Measured properties

Cr5B3 (I4/mcm, Cr5B3 type) was studied experimentally, and its melting point equals 1890 °C.
Bi2Fe4O9 (incongruent) was studied experimentally, and its melting point equals 960 °C.
As measured, Na2B4O7 is found to have a melting point of 735 °C.
As measured, CoAl is found to have a melting point of 1630 °C.